Reported measurements

- CsHSO4: formation enthalpy (measured) -282.9 kcal/mol
- Ba(CNO)2 (isocyanate, 298 K): formation enthalpy (measured) -213 kcal/mol
- Co(NH3)6I2 (298 K): formation enthalpy (measured) -189.9 kcal/mol
- BaF2 (298 K): formation enthalpy (measured) -286 kcal/mol